AgBr (polaron mass, L point, perpendicular to 111, along perpendicular to [111]) by measurement -> hole mass 0.79 m_e
GaAs (zincblende, density-of-states, 300 K) by measurement -> hole mass 0.53 m_e
GaP (average over x, y, z directions, 300 K) by measurement -> hole mass 0.6 m_e
ZnSnAs2 (effective mass from transport measurements) by measurement -> hole mass 0.5 m_e
Si (conductivity mass, light holes, 4 K) by measurement -> hole mass 0.16 m_e
InSb (F-43m, zincblende, heavy hole, along [100], 4 to 77 K) by measurement -> hole mass 0.34 m_e
Ge (field along [111], light holes, 1 K) by measurement -> hole mass 0.04187 m_e
Cu2S (γ, 300 K) by measurement -> hole mass 1.7 m_e